Laboratory data

## Fe0.947O (298 K)
Experimental results
standard entropy: 57 J/(mol K)

## Ta (298 K)
Experimental results
standard entropy: 42 J/(mol K)